Measurements on KOH (303 to 403 K) yield a volume thermal expansion coefficient of 196 10⁻⁶/K.

By experiment, one obtains for Mg (three times linear coefficient, 293 K) a volume thermal expansion coefficient of 76.1 10⁻⁶/K.